[experimental] KMg3AlSi3O10F2 (fluor-phlogopite, 1M mica): monoclinic angle β = 99.92 °
[experimental] (Zn0.97Mn0.03)3(PO4)2 (γ): monoclinic angle β = 94.41 °
[experimental] Cs4Si2Se8 (monoclinic): monoclinic angle β = 121.83 °
[experimental] Be2(PO4)(OH)(H2O)4 (moraesite): monoclinic angle β = 97.68 °
[experimental] PbSiO3 (alamosite): monoclinic angle β = 113.2 °
[experimental] Cs(UO2)(HSeO3)(SeO3) (P21/c setting): monoclinic angle β = 101.09 °
[experimental] CuPb5(SeO3)4Cl4 (sarrabusite, monoclinic): monoclinic angle β = 101.77 °
[experimental] Cs2Th(SO4)3(H2O)2: monoclinic angle β = 90.88 °
[experimental] KFe3FeSi3O10(OH)2 (ferriannite, 298 K): monoclinic angle β = 100.07 °
[experimental] Sm2Co3Ge5 (Lu2Co3Si5 type): monoclinic angle β = 91.3 °
[experimental] CuYb3.33Pb1.5Se7 (monoclinic): monoclinic angle β = 104.38 °
[experimental] CaAl18(PO4)12(OH)20(H2O)28 (matulaite): monoclinic angle β = 98.2 °
[experimental] MnBr2(H2O)2 (298 K): monoclinic angle β = 97.62 °
[experimental] Cs0.8UO3Cl0.8 (monoclinic, non-stoichiometric, x about 0.8): monoclinic angle β = 105.34 °
[experimental] La(OH)MoO4 (monoclinic, anhydrous): monoclinic angle β = 113 °
[experimental] MgMo2O7: monoclinic angle β = 115.26 °
[experimental] NO: monoclinic angle β = 114.9 °
[experimental] (K0.88Na0.07Ca0.03)Fe2.4Ti0.22Mg0.12Mn0.05Al0.09Al1.2Si2.8O10(OH)1.4F0.22Cl0.05 (annite 1M): monoclinic angle β = 100.63 °
[experimental] Pb2GaF2(SeO3)2Cl (monoclinic): monoclinic angle β = 110.39 °
[experimental] Ca2Mg5Si8O22(OH)2 (tremolite, I2/m cell setting): monoclinic angle β = 106.6 °
[experimental] KLaSiSe4 (monoclinic): monoclinic angle β = 108.4 °
[experimental] KAlP2O7 (monoclinic): monoclinic angle β = 106.93 °
[experimental] Na2CO3 (δ, lock-in phase supercell, P21/n setting, 110 K): monoclinic angle β = 119.01 °
[experimental] (UO2)(SeO3): monoclinic angle β = 93.4 °